Values from experiment

formula	band gap (experimental) [eV]
GaSb (300 K)	0.71
Cd3P2 (tetragonal, approximate value)	0.5
Pb3Sb8S15 (fülöppite)	1.6
Cs2O (film, n-type layer on GaAs)	2.0